Experimental results

[measured] V2GeC: bulk modulus = 201 GPa
[measured] Sr (measurement temperature between 1 and 300 K): bulk modulus = 11.6 GPa
[measured] KF (B2, isothermal, high-pressure phase, extrapolated to zero pressure): bulk modulus = 37 GPa
[measured] FeS2 (Pa-3, pyrite): bulk modulus = 147.4 GPa
[measured] SiO2 (quartz): bulk modulus = 37.9 GPa
[measured] CsI: bulk modulus = 11.6 GPa
[measured] SrSO4 (celestite): bulk modulus = 81.9 GPa
[measured] Ca3Fe2Si3O12 (Ia-3d, andradite, isothermal): bulk modulus = 159 GPa
[measured] RbBr (Fm-3m, rock salt, adiabatic, from single-crystal constants, 295 K): bulk modulus = 13.84 GPa
[measured] Ni (polycrystal, 300 K): bulk modulus = 190 GPa
[measured] Be4B (ceramic, contains BeO and BeB2 impurities and some porosity): bulk modulus = 132 GPa
[measured] Gd (adiabatic, 293 K): bulk modulus = 38 GPa
[measured] MgAl2O4 (spinel, adiabatic): bulk modulus = 196.9 GPa
[measured] PbTe (Fm-3m, rock-salt): bulk modulus = 41 GPa
[measured] Ni (220 K): bulk modulus = 184.9 GPa
[measured] Ag (Fm-3m, fcc, 298 K): bulk modulus = 102 GPa